Q: What superconducting temperature has been measured for YBa2Cu3O6.9 (ceramic, onset, oxygen content estimated, minor secondary phases)?
A: 91 K.

Task: give the experimental result for La1.90Sr0.10CuO4.
Answer: superconducting temperature 30 K

Q: What superconducting temperature has been measured for Pb2Sr2La0.5Ca0.5Cu3O8 (Cmmm, maximum value)?
A: 70 K.

Task: give the experimental result for URhGe (approximate, low magnetic field).
Answer: superconducting temperature 0.25 K